Q: What heat of fusion has been measured for Au?
A: 13 kJ/mol.

Task: give the experimental result for Ca.
Answer: heat of fusion 8.6 kJ/mol

Q: What heat of fusion has been measured for CdI2?
A: 21 kJ/mol.

Task: give the experimental result for Pb.
Answer: heat of fusion 5 kJ/mol

Q: What heat of fusion has been measured for SbCl5 (P63/mmc)?
A: 10 kJ/mol.

Task: give the experimental result for N2 (solid).
Answer: heat of fusion 0.72 kJ/mol

Task: give the experimental result for GeO2.
Answer: heat of fusion 17 kJ/mol

Task: give the experimental result for NH3 (cubic).
Answer: heat of fusion 5.7 kJ/mol

Task: give the experimental result for Ti.
Answer: heat of fusion 14 kJ/mol

Q: What heat of fusion has been measured for Sb?
A: 20 kJ/mol.

Q: What heat of fusion has been measured for Hg (solid)?
A: 2.3 kJ/mol.

Q: What heat of fusion has been measured for Zr?
A: 20 kJ/mol.